## Al2(SO4)3(H2O)15 (at 589 nm, middle principal value)
Measured results
refractive index: 1.5

## MgO (polycrystal, at 3000 nm)
Measured results
refractive index: 1.7

## Dy2(SO4)3(H2O)8 (at 589 nm, least principal value)
Measured results
refractive index: 1.5

## NaPO3(H2O)2 (at 589 nm, along c)
Measured results
refractive index: 1.4

## NH4ClO4 (at 589 nm, solid, middle principal value, 298 K)
Measured results
refractive index: 1.5

## LiK2AlF6 (at 589 nm, middle principal value)
Measured results
refractive index: 1.4

## NiSO4(H2O)6 (at 656 nm, α, in the basal plane)
Measured results
refractive index: 1.5

## H2O (at 589 nm, hexagonal ice, least principal value)
Measured results
refractive index: 1.3

## TiO2 (Pbca, at 671.6 nm, brookite, middle principal value)
Measured results
refractive index: 2.5

## KHSO4 (at 589 nm, mercallite, orthorhombic)
Measured results
refractive index: 1.5

## PbMoO4 (I41/a, at 501.6 nm, tetragonal, in the basal plane)
Measured results
refractive index: 2.5

## NaFe3(PO4)2(OH)4(H2O)2 (at 589 nm, cyrilovite, along c)
Measured results
refractive index: 1.8

## Cs2Zn(SO4)2(H2O)6 (at 671 nm, least principal value)
Measured results
refractive index: 1.5

## Al2O3 (R-3c, sapphire, visible light)
Measured results
refractive index: 1.8

## CuInS2 (at 1600 nm, in the basal plane, 298 K)
Measured results
refractive index: 2.6

## Na3Mn(PO4)(CO3) (at 589 nm, sidorenkite, natural sample, about 0.89 Mn per formula, middle principal value)
Measured results
refractive index: 1.6

## MgGa2O4 (at 300 nm, spinel)
Measured results
refractive index: 2

## CaCO3 (R-3c, at 340 nm, calcite, along c)
Measured results
refractive index: 1.5

## PbSiO3 (at 589 nm, greatest principal value)
Measured results
refractive index: 2

## Pt(NH3)2ClNO2 (at 589 nm, trans isomer, least principal value)
Measured results
refractive index: 1.8

## MgAl2O4 (ceramic, at wavelengths 0.83-2.5 mm)
Measured results
refractive index: 2.9

## BeAl2O4 (at 589 nm, chrysoberyl, approximate average for gem material)
Measured results
refractive index: 1.8

## GaP (at 1150 nm)
Measured results
refractive index: 3.1

## BaCO3 (Pnma, at 589 nm, witherite, least principal value)
Measured results
refractive index: 1.5

## Na4SiO4 (at 589 nm, least principal value)
Measured results
refractive index: 1.5

## ZnCO3 (at 589 nm, smithsonite, along c)
Measured results
refractive index: 1.6

## NaAlSi2O6 (jadeite, natural specimen, middle principal value)
Measured results
refractive index: 1.7

## ZrSiO4 (I41/amd, at 589 nm, zircon (high), least principal value)
Measured results
refractive index: 1.9

## Cu3(IO3)6(H2O)2 (P-1, at 589 nm, bellingerite, least principal value)
Measured results
refractive index: 1.9

## LiF (average index, visible light)
Measured results
refractive index: 1.4

## Ca2B6O11(H2O)5 (at 589 nm, colemanite)
Measured results
refractive index: 1.6

## NaCl (Fm-3m, at 185.409 nm, rock salt, in air)
Measured results
refractive index: 1.9